Experimental results

- SiC (ceramic, α, sintered, density 3.12 g/cm3): Young's modulus (lab-measured) 410 GPa
- BaTiO3 (ceramic, tetragonal, below Tc, constant electric field): Young's modulus (lab-measured) 124 GPa
- C (Fd-3m, diamond): Young's modulus (lab-measured) 1020 GPa
- HfNbTaTiZr (bcc): Young's modulus (lab-measured) 81 GPa
- Mn: Young's modulus (lab-measured) 191 GPa
- Ag (99.9+ purity): Young's modulus (lab-measured) 76 GPa
- V (Im-3m, bcc): Young's modulus (lab-measured) 127 GPa
- SiC (F-43m, β, zincblende): Young's modulus (lab-measured) 480 GPa
- Ni (99% Ni): Young's modulus (lab-measured) 215 GPa
- Pd0.953Ru0.047 (annealed, 298 K): Young's modulus (lab-measured) 148 GPa
- Y3Al5O12 (Ia-3d, ceramic, garnet, Nd-doped, transparent ceramic): Young's modulus (lab-measured) 284 GPa
- Al (film): Young's modulus (lab-measured) 75 GPa
- CsI (Pm-3m, polycrystal, CsCl structure, Voigt-Reuss-Hill average of single-crystal constants, 298 K): Young's modulus (lab-measured) 18 GPa
- Cr (293 K): Young's modulus (lab-measured) 289 GPa
- Mg (P63/mmc, hcp): Young's modulus (lab-measured) 44 GPa
- TiB2 (P6/mmm, C32): Young's modulus (lab-measured) 550 GPa
- WC (ceramic, hot-pressed, W2C second phase present): Young's modulus (lab-measured) 697 GPa
- MgO (ceramic, unreinforced matrix): Young's modulus (lab-measured) 239 GPa
- W (fibre, 298 K): Young's modulus (lab-measured) 405 GPa
- Ba8Ni3Si43 (sample density 3.82 g/cm3, 298 K): Young's modulus (lab-measured) 137 GPa
- GdPdBi (polycrystal, half-Heusler, spark plasma sintered): Young's modulus (lab-measured) 102 GPa
- ZrO2 (Fm-3m, fluorite): Young's modulus (lab-measured) 220 GPa
- Pt (polycrystal, cast, 291 K): Young's modulus (lab-measured) 168 GPa
- SiC (ceramic, hot-pressed, 298 K): Young's modulus (lab-measured) 440 GPa